Experimental results

Task: give the experimental result for Mn3O4 (spinel, 298 K).
Answer: formation enthalpy -331.4 kcal/mol

Q: What formation enthalpy has been measured for LiCl(H2O)1 (298 K)?
A: -170.31 kcal/mol.

Q: What formation enthalpy has been measured for ReO3 (large uncertainty, corrected for incomplete combustion)?
A: -146 kcal/mol.

Q: What formation enthalpy has been measured for SrCl2(H2O)6?
A: -626.7 kcal/mol.

Q: What formation enthalpy has been measured for Ca3P2?
A: -120 kcal/mol.

Q: What formation enthalpy has been measured for B2O3 (amorphous, 298 K)?
A: -300.2 kcal/mol.

Q: What formation enthalpy has been measured for NH4NO3 (solid, 291 K)?
A: -87.13 kcal/mol.

Task: give the experimental result for NbC0.913.
Answer: formation enthalpy -31 kcal/mol

Task: give the experimental result for PbCl2 (298 K).
Answer: formation enthalpy -85.68 kcal/mol

Task: give the experimental result for Na2UCl6 (298 K).
Answer: formation enthalpy -441.6 kcal/mol

Task: give the experimental result for PbCO3 (crystalline).
Answer: formation enthalpy -169.84 kcal/mol

Q: What formation enthalpy has been measured for BeF2 (298 K)?
A: -241.2 kcal/mol.

Q: What formation enthalpy has been measured for K2S(H2O)5?
A: -457.59 kcal/mol.

Task: give the experimental result for InI3 (298 K).
Answer: formation enthalpy -56.5 kcal/mol

Q: What formation enthalpy has been measured for CrN (Fm-3m, rock salt (B1), 298 K)?
A: -28.2 kcal/mol.

Task: give the experimental result for B2O3 (298 K).
Answer: formation enthalpy -305.4 kcal/mol

Q: What formation enthalpy has been measured for NH4HSO3 (298 K)?
A: -183.8 kcal/mol.

Q: What formation enthalpy has been measured for Zr3Si (298.15 K)?
A: -52 kcal/mol.

Task: give the experimental result for CsBr (Pm-3m, CsCl type, 298 K).
Answer: formation enthalpy -94.3 kcal/mol

Task: give the experimental result for CoF3 (298 K).
Answer: formation enthalpy -185 kcal/mol

Task: give the experimental result for PuO2 (fluorite (C1), 298 K).
Answer: formation enthalpy -246 kcal/mol

Task: give the experimental result for TaC (Fm-3m, NaCl type, 298 K).
Answer: formation enthalpy -34.2 kcal/mol

Task: give the experimental result for Nd2O3 (298 K).
Answer: formation enthalpy -442 kcal/mol

Task: give the experimental result for Cu3Al (298 K).
Answer: formation enthalpy -16.8 kcal/mol